Experimental results

[measured] LiCaAlF6 (P-31c, Cr-doped, along c): thermal conductivity = 5.14 W/(m K)
[measured] Al2O3 (ceramic, α, translucent, 0.9 wt% MgO): thermal conductivity = 33.5 W/(m K)
[measured] C (Fd-3m, diamond, highest value for single crystals): thermal conductivity = 2200 W/(m K)
[measured] MnSi (1400 K): thermal conductivity = 15.2 W/(m K)
[measured] FeO(OH) (polycrystal, goethite (α), 298 K): thermal conductivity = 2.91 W/(m K)
[measured] NaCl (sample pressed at 8000 atm, 83 K): thermal conductivity = 25.1 W/(m K)
[measured] Ge (298 K): thermal conductivity = 54.4 W/(m K)
[measured] Fe (293 K): thermal conductivity = 72.2 W/(m K)